Experimental results

compound	reflectance (experimental) [%]
Sb2S3 (at 625 nm, stibnite, mean over grains, unpolarised, in air)	35.3
Al2O3 (at 589 nm, corundum)	7.6
UO2 (Fm-3m, uraninite, green light, natural mineral)	15
Cu2S (at 700 nm, chalcocite)	27
TiO2 (P42/mnm, at 546 nm, rutile, in the basal plane)	19.8
Pd11Te2Se2 (Fd-3m, at 650 nm, miessiite)	56.82
Au2.89Ag0.29Hg1.99 (P63/mmc, at 480 nm, weishanite)	63.75
NiAs (P63/mmc, niccolite, orange light, along c)	55.2
Mn (at 245 nm)	46
Ti1.91Zr0.08Fe0.27Mg0.10Cr0.25Al0.07Ca0.12Si0.02O5 (at 700 nm, 30 um lunar mineral grain, optically isotropic section, composition from microprobe)	16.2
Rh (film, at 600 nm)	78.3
W (at 6000 nm, polished, near-normal incidence)	95.8
Cu2S (at 546 nm, chalcocite, orthorhombic, along b)	33.5
Ti2O3 (at 589 nm, maximum over orientations, anisotropic)	20.4
MgZn2 (at 620 nm)	78
Pb22Sb26S61 (at 589 nm, launayite, R1, polished section)	42.7